Values from experiment

- NH4I (Fm-3m, NaCl structure): density (measured) 2.514 g/cm³
- ZrB12 (Fm-3m, UB12 type, theoretical density from lattice constant): density (measured) 3.63 g/cm³
- Cu2O (cuprite): density (measured) 5.975 g/cm³
- KAgSe (P4/nmm, PbFCl type, X-ray density): density (measured) 4.84 g/cm³
- ZnAl2(AsO4)(OH)5 (gerdtremmelite, calculated from X-ray cell): density (measured) 3.66 g/cm³
- Ca3Al2(SiO4)3 (Ia-3d, grossular, specific gravity, transparent green, Cr-bearing natural gem): density (measured) 3.63 g/cm³
- Na9(SO4)4(IO3) (hectorfloresite, calculated from X-ray cell): density (measured) 2.9 g/cm³
- Au (commercially accepted value, 273 K): density (measured) 19.32 g/cm³
- FeAl (ordered bcc): density (measured) 5.37 g/cm³
- Fe3S4 (Fd-3m, greigite): density (measured) 4.049 g/cm³
- K2TiF6 (relative density): density (measured) 3.012 g/cm³
- CaFeSiO4 (Pnma, olivine, 298 K): density (measured) 3.564 g/cm³
- Mo (specific gravity 60/60 F, 289 K): density (measured) 10.2 g/cm³
- Au (solid at the melting point, 1336 K): density (measured) 18.2 g/cm³
- CaO (Fm-3m, lime): density (measured) 3.37 g/cm³
- As2Te3 (300 K): density (measured) 6 g/cm³